Values from experiment

Experiments find that Na10.6K0.5Si24.9Al11.1O72(H2O)32 (powder, zeolite ZK-14 (CHA), hexagonal axes, hydrated, 298 K) has a unit cell of a = 13.822 Å, c = 15.155 Å.
Experiments find that CsRbKTbF7 (cubic, (NH4)3ZrF7 type) has a unit cell of a = 9.399 Å.
Experiments find that K2Pd(SCN)4 has a unit cell of a = 11.11 Å, b = 12.9 Å.
Experiment gives Sr (P63/mmc, hcp, phase possibly stabilised by impurities, 498 K) a unit cell of a = 4.28 Å, c = 7.05 Å.
Experiments find that La1.85Sr0.15Cu0.9Zn0.1O4 (powder, tetragonal) has a unit cell of a = 3.785 Å, c = 13.194 Å.
Experiment gives CBr4 (II (monoclinic)) a unit cell of a = 21.43 Å, b = 12.12 Å, c = 21.02 Å.
Experiments find that Nb5Si3 (β, tetragonal) has a unit cell of a = 10.01 Å, c = 5.07 Å.
Experiments find that ZrSiS (P4/nmm, PbFCl type) has a unit cell of a = 3.55 Å, c = 8.07 Å.
Experiment gives ZnB22 (R-3m) a unit cell of a = 11 Å, c = 24.04 Å.
Experiment gives Mn (Fm-3m, fcc, 1368 K) a unit cell of a = 3.86 Å.
Experiments find that Ag2O (P-3m1, CdI2 type (C6), high-pressure phase) has a unit cell of a = 3.072 Å, c = 4.941 Å.
Experiment gives Cu2CdSiTe4 (tetragonal) a unit cell of a = 6.101 Å.
Experiments find that MgAl2O4 (Fd-3m, spinel, natural ruby spinel, Cr, Fe, V and Zn impurities) has a unit cell of a = 8.087 Å.
Experiment gives PbAl2S4 (tetragonal) a unit cell of a = 10.32 Å, c = 5.957 Å.
Experiments find that Hg3Se2Br2 (orthorhombic) has a unit cell of b = 9.75 Å.
Experiment gives NiAl (Pm-3m, B2 (CsCl type), stoichiometric composition) a unit cell of a = 2.887 Å.
Experiments find that PrH3 (face-centred cubic) has a unit cell of a = 5.486 Å.
Experiment gives CuGa3Se5 (film) a unit cell of a = 5.49 Å, c = 10.89 Å.
Experiments find that Sr(Ga0.5Sb0.5)O3 (tetragonal perovskite) has a unit cell of a = 7.84 Å, c = 7.91 Å.
Experiments find that Ba4Sm6Si6O24(OH)2 (apatite, hydrothermally synthesized) has a unit cell of a = 9.73 Å, c = 7.1 Å.
Experiment gives Cu2ZnGeSe4 (I-42m, stannite) a unit cell of a = 5.62 Å, c = 11.06 Å.
Experiment gives Cu(UO2)2(PO4)2(H2O)12 (I4/mmm, torbernite, natural) a unit cell of a = 7.06 Å.
Experiment gives Bi2La2Ti3O12 (I4/mmm, Aurivillius) a unit cell of a = 3.832 Å, c = 33.014 Å.
Experiment gives YbMo6S8 (R-3, rhombohedral, hexagonal axes) a unit cell of a = 9.16 Å.